Values from experiment

H8Si8O12 | experimental | melting point 250 °C
Cr2O3 (coating material, over 98% pure) | experimental | melting point 2300 °C
Na5Ho9F32 (congruent) | experimental | melting point 1010 °C
Ca (99.04% pure, vacuum distilled) | experimental | melting point 845 °C